Reported measurements

Experiment gives Pd4S (298 K) a heat capacity of 27.476 cal/(mol K). Experiment gives Se a heat capacity of 6.075 cal/(mol K). Experiments find that NiSO4(H2O)6 (mean over the range, 291 to 325 K) has a heat capacity of 82 cal/(mol K). Experiments find that CaP2O6 (287 to 371 K) has a heat capacity of 39.5 cal/(mol K). Experiment gives Os (298 K) a heat capacity of 6 cal/(mol K). Experiments find that FeSi2 (293 K) has a heat capacity of 15.8 cal/(mol K). Experiment gives HgCl2 (298 K) a heat capacity of 17.66 cal/(mol K). Experiment gives CaSiO3 (pseudowollastonite, 298 K) a heat capacity of 20.669 cal/(mol K). Experiment gives Si3N4 (α, 298 K) a heat capacity of 23.789 cal/(mol K). Experiments find that Al (mean between 0 and 100 C, 273 to 373 K) has a heat capacity of 5.83 cal/(mol K). Experiment gives BaCO3 (witherite, 298 K) a heat capacity of 20.4 cal/(mol K). Experiments find that TiS2 (α, 298 K) has a heat capacity of 16.231 cal/(mol K). Experiment gives Mn (α, 298.16 K) a heat capacity of 6.29 cal/(mol K). Experiment gives BeF2 (α, 298 K) a heat capacity of 12.39 cal/(mol K). Experiment gives Er2(SO4)3(H2O)8 (298 K) a heat capacity of 139 cal/(mol K). Experiments find that Sn (body-centred tetragonal, 293 K) has a heat capacity of 6.28 cal/(mol K).